| Compound | Band gap (eV) |
|---|---|
| OsAsS | 1.3 |
| Ag₂BaSnS₄ | 1.88 |
| Cs₂SnS₁₄ | 2.44 |
| KInSn₂S₆ | 2.17 |
| NdMo₆S₈ | 0 |
| bismuth sulphide | 1.3 |